Laboratory data

Fe2(SeO3)3(H2O)6 (P21/c, at 589 nm, mandarinoite, least principal value) | experimental | refractive index 1.7
Na3AlF6 (film, at 500 nm, electron-beam evaporated) | experimental | refractive index 1.4